Experimental results

composition	monoclinic angle β (measured) [°]
FeAsS (arsenopyrite)	89.84
VO2 (VO2(B), metastable phase)	106.6
SrB3O4(OH)3(H2O) (colemanite type)	108.53
NaCrF4 (NaNbO2F2 type)	101.65
CaB3O5(OH) (fabianite)	113.4
CsGdP2O7	104.1
AsSbS3 (getchellite, natural mineral)	116.45
CrPS4	91.88
Ag0.33V2O5 (β)	109.7
EuAl3(BO3)4 (monoclinic C2)	90.72
Ba8Ni6N7	107.05
(PbSe)1.14(NbSe2)3 (powder, monoclinic misfit layer, NbSe2 sublattice)	92.22
Yb5(BO3)2F9	100.63
CsWCl6	128.4
Ca3Mg0.06Al0.11Si0.89O5 (M3, supercell, Z = 36)	94.17
CuDy3.33Pb1.5S7 (monoclinic)	105
GdCrS3 (monoclinic)	91.1
CrHo4S7 (Y5S7 type)	105.75
LuIr3B2 (ErIr3B2 type)	91.4
Cu10Bi12S23 (cuprobismutite)	100.18
CaC2O4(H2O) (whewellite, high-temperature basic structure, 328 K)	107.04
(UO2)(SeO3)	93.4
GeSe2 (GeSe2(h), GeS2(h) type)	90.65
FePO4(H2O)2 (phosphosiderite)	90.6
Na2B4O7(H2O)10 (borax)	106.68
NdCs(PO3)4 (type IV)	106.43
Cu4SnS4 (α, monoclinic, 170 K)	100.84
Cs4(SeO4)(HSeO4)2(H3AsO4)	94.867
Ag4Pb12Fe4Sb20S48 (baiamareite, monoclinic)	90.062
Tl4GeS4 (monoclinic)	112.21
ReCl4 (monoclinic)	93.17
AsS (realgar, 298 K)	106.55